As measured, SiO2 (amorphous, film, at 632.8 nm, LPCVD at 800 C) is found to have a refractive index of 1.5. As measured, LiAlSi2O6 (at 589 nm, spodumene, least principal value) is found to have a refractive index of 1.7. EuSO4 (Pnma, at 589 nm, BaSO4 type, least principal value) was studied experimentally, and its refractive index equals 1.7. As measured, Al2O3 (at 700 nm, ruby, ruby, about 0.05 wt% Cr2O3, in the basal plane) is found to have a refractive index of 1.8. As measured, GaAs (at 1-2 THz) is found to have a refractive index of 3.6. As measured, CdO (at 671 nm, monteponite) is found to have a refractive index of 2.5. As measured, BeSeO4(H2O)4 (at 486 nm, orthorhombic, middle principal value) is found to have a refractive index of 1.5. As measured, MgO (Fm-3m, at 589 nm, periclase, average index) is found to have a refractive index of 1.7. (NH4)2Ce(NO3)6 (at 589 nm, least principal value) was studied experimentally, and its refractive index equals 1.7. As measured, Na16Ca16(AlO2)48(SiO2)72(H2O)64 (at 589 nm, mesolite, least principal value) is found to have a refractive index of 1.5. Pb(AlO2)2 (at 589 nm, least principal value) was studied experimentally, and its refractive index equals 1.9. As measured, Ag3AsS3 (R3c, at 589 nm, proustite, in the basal plane) is found to have a refractive index of 3.1.